Reported measurements

InSe (along c, 298 K) by measurement -> static permittivity 6.9